SiO2 (at 66138 nm, quartz, along c, 298 K) was studied experimentally, and its refractive index equals 2.2089.